Experiments find that AlAs (F-43m, zincblende) has a zone-centre LO phonon of 50 meV.
Experiment gives Ge (300 K) a zone-centre LO phonon of 37 meV.
Experiment gives BN (F-43m, zincblende, 300 K) a zone-centre LO phonon of 162 meV.
Experiments find that InP has a zone-centre LO phonon of 42 meV.
Experiment gives InP (zincblende, 300 K) a zone-centre LO phonon of 43 meV.
Experiment gives TlBr (Pm-3m, CsCl structure, 4.2 K) a zone-centre LO phonon of 14 meV.
Experiment gives Zn0.12Cd0.10Hg0.78Te (ZnTe-like mode) a zone-centre LO phonon of 25 meV.
Experiment gives GaN a zone-centre LO phonon of 91 meV.
Experiments find that AlAs has a zone-centre LO phonon of 50 meV.
Experiment gives GaN (P63mc, wurtzite) a zone-centre LO phonon of 93 meV.
Experiment gives Al0.3Ga0.7As (GaAs-like mode) a zone-centre LO phonon of 35 meV.
Experiment gives GaN (film, grown on SiC, 50 K) a zone-centre LO phonon of 92 meV.